{"formula": "ZnTe (acceptor, for P)", "source": "measured", "defect level above the valence band [meV]": 64}
{"formula": "ZnSe (film, acceptor activation energy, for Sb)", "source": "measured", "defect level above the valence band [meV]": 69}
{"formula": "CdTe (acceptor, Te site, for As)", "source": "measured", "defect level above the valence band [meV]": 92}
{"formula": "AlN (acceptor, approximate, for Mg)", "source": "measured", "defect level above the valence band [meV]": 530}
{"formula": "Ge (acceptor, for In)", "source": "measured", "defect level above the valence band [meV]": 11}
{"formula": "Hg0.61Cd0.39Te (7.6e+14 carriers per cm³, acceptor, p-type, for Sb)", "source": "measured", "defect level above the valence band [meV]": 10}
{"formula": "GaAs (acceptor, Ga site, for Mg)", "source": "measured", "defect level above the valence band [meV]": 29}
{"formula": "GaAs (acceptor, As site, optical, for Sn)", "source": "measured", "defect level above the valence band [meV]": 171}
{"formula": "Hg0.715Cd0.285Te (film, acceptor, absorption peak energy, p-type, MBE, for Hg vacancy, 4.2 K)", "source": "measured", "defect level above the valence band [meV]": 11}
{"formula": "ZnSe (film, acceptor, shallow, corrected to unstrained ZnSe, for N)", "source": "measured", "defect level above the valence band [meV]": 111}
{"formula": "GaN (film, acceptor, Ca-implanted, annealed at 1150 C, for Ca)", "source": "measured", "defect level above the valence band [meV]": 169}
{"formula": "CdTe (acceptor, Te site, for P)", "source": "measured", "defect level above the valence band [meV]": 68}
{"formula": "SiC (P63mc, 6H, acceptor, k1 site, tentative assignment, for Al, 150 to 320 K)", "source": "measured", "defect level above the valence band [meV]": 245}
{"formula": "Ge (neutral double acceptor, for Cd)", "source": "measured", "defect level above the valence band [meV]": 55}
{"formula": "GaAs (acceptor, As site, low temperature, for Si)", "source": "measured", "defect level above the valence band [meV]": 35}
{"formula": "Hg0.63Cd0.37Te (film, acceptor, p-type LPE layer, for Hg vacancy)", "source": "measured", "defect level above the valence band [meV]": 9.7}